Values from experiment

SnTe (Fm-3m, 8e+20 carriers per cm³, NaCl type, susceptibility mass, p-type, Drude fit, 77 K) by measurement -> hole mass 0.26 m_e
PbTe (1e+19 carriers per cm³, density-of-states, per valley (4 valleys), p-type, 300 K) by measurement -> hole mass 0.15 m_e
Ge (average over orientations, light holes, 4 K) by measurement -> hole mass 0.04 m_e
Si (Fd-3m, diamond, angular average, heavy holes) by measurement -> hole mass 0.5 m_e
ZnS (P63mc, wurtzite, along c) by measurement -> hole mass 1.4 m_e
InAs (F-43m, zincblende, averaged, light holes) by measurement -> hole mass 0.026 m_e
GaSb (F-43m, zincblende, H along [100], heavy holes, 12 to 20 K) by measurement -> hole mass 0.26 m_e
CuGaS2 (average) by measurement -> hole mass 0.69 m_e